Laboratory data

compound & method & Seebeck coefficient [μV/K] \\
\hline
CoSb3 (1.6e+19 carriers per cm³, skutterudite, p-type, doped with 0.1 at.% Sn) & experiment & 60 \\
InAs0.8P0.2 (polycrystal, n-type, carriers 5e16 to 5e17 per cm3, 1073 K) & experiment & -170 \\
Pt (473 K) & experiment & -9.2 \\
Cr7C3 (298 K) & experiment & -10.8 \\
Hf2Si (I4/mcm, C16, 303 K) & experiment & 35 \\
CoSb3 (1.3e+19 carriers per cm³, skutterudite, Ni-doped, n-type, 298 K) & experiment & -220 \\
Na (273 K) & experiment & -6 \\
UAsSe (P4/nmm, PbFCl type, along c, 298 K) & experiment & 4 \\
SnS0.91Se0.09 (2.6e+19 carriers per cm³, p-type, about 2% Na-doped, 298 K) & experiment & 203 \\
Fe3O4 (magnetite, approximate, above Verwey transition, 298 K) & experiment & -50 \\
Sb (along c, 273 K) & experiment & 20.6 \\
Ag (273 K) & experiment & 1.4 \\